Measured properties

Si3N4 (ceramic, hot-pressed with sintering aids, 298 to 1273 K) | measured | linear thermal expansion coefficient 2.6 10⁻⁶/K
Ti (along c, 301 to 428 K) | measured | linear thermal expansion coefficient 5.6 10⁻⁶/K
FeAl2O4 (spinel) | measured | linear thermal expansion coefficient 8.62 10⁻⁶/K
ZnSiP2 (I-42d, along c, 300 to 1400 K) | measured | linear thermal expansion coefficient 3.5 10⁻⁶/K
LiIO3 (along c, 100 K) | measured | linear thermal expansion coefficient 25 10⁻⁶/K
SiO2 (quartz, in the basal plane, 273 to 353 K) | measured | linear thermal expansion coefficient 13.37 10⁻⁶/K
In (polycrystal, 273 to 373 K) | measured | linear thermal expansion coefficient 31.9 10⁻⁶/K
Ti (298 to 673 K) | measured | linear thermal expansion coefficient 9.7 10⁻⁶/K
B4C (ceramic, typical value, 293 to 1273 K) | measured | linear thermal expansion coefficient 4.5 10⁻⁶/K
KCl (Fm-3m, NaCl structure, 600 K) | measured | linear thermal expansion coefficient 46.4 10⁻⁶/K
Ni0.78Cr0.22 (80 wt% Ni, 20 wt% Cr) | measured | linear thermal expansion coefficient 14 10⁻⁶/K
BN (ceramic, hexagonal, hot-pressed, 97% BN, perpendicular to molding pressure, 297 to 623 K) | measured | linear thermal expansion coefficient 0.59 10⁻⁶/K
Al2O3 (R-3c, sapphire, listed for 500 C comparison) | measured | linear thermal expansion coefficient 7.7 10⁻⁶/K
NaI (Fm-3m, rock-salt, 6.408 K) | measured | linear thermal expansion coefficient 0.141 10⁻⁶/K
UN (2000 K) | measured | linear thermal expansion coefficient 9.9 10⁻⁶/K
La0.8Sr0.2MnO3 (960 K) | measured | linear thermal expansion coefficient 11.1 10⁻⁶/K
Al2O3 (continuous reinforcement fiber) | measured | linear thermal expansion coefficient 8.5 10⁻⁶/K
Al5BO9 (ceramic, 99% dense) | measured | linear thermal expansion coefficient 6.05 10⁻⁶/K
In (along c, 293 K) | measured | linear thermal expansion coefficient -9.6 10⁻⁶/K
Sn (β, along c, 300 K) | measured | linear thermal expansion coefficient 31.4 10⁻⁶/K
TiC | measured | linear thermal expansion coefficient 7.7 10⁻⁶/K
Ti (commercially pure) | measured | linear thermal expansion coefficient 8.4 10⁻⁶/K
Cu0.53Ni0.47 (thermocouple alloy, 45 wt% Ni, 293 to 873 K) | measured | linear thermal expansion coefficient 16.8 10⁻⁶/K
CsZr2(PO4)3 (NZP type, along c, 296 to 1273 K) | measured | linear thermal expansion coefficient 0.64 10⁻⁶/K
AlN (ceramic, 99.9% purity, zero open porosity, 313 to 1273 K) | measured | linear thermal expansion coefficient 5.7 10⁻⁶/K
BaZr0.95Y0.05O3 (ceramic, cubic perovskite, wet air, oxygen-deficient (3-delta), 373 to 1073 K) | measured | linear thermal expansion coefficient 8.8 10⁻⁶/K
SrZrO3 (perovskite, along b, 973 to 1123 K) | measured | linear thermal expansion coefficient 16.1 10⁻⁶/K
CaMg(CO3)2 (R-3, dolomite, along a) | measured | linear thermal expansion coefficient 6 10⁻⁶/K
W | measured | linear thermal expansion coefficient 5.5 10⁻⁶/K
Al2O3 (ceramic, typical value) | measured | linear thermal expansion coefficient 8.1 10⁻⁶/K
Cu3AsS4 (Pmn21, enargite, 300 K) | measured | linear thermal expansion coefficient 3.2 10⁻⁶/K
Nd2CuO4 (mean value, 293 to 1053 K) | measured | linear thermal expansion coefficient 10.1 10⁻⁶/K